Values from experiment

AlN (ceramic, 5% Y2O3 sintering aid, sintered 5 GPa 1600 C) was studied experimentally, and its thermal conductivity equals 89.6 W/(m K). Ru (P63/mmc, hcp, 273 K) was studied experimentally, and its thermal conductivity equals 119 W/(m K).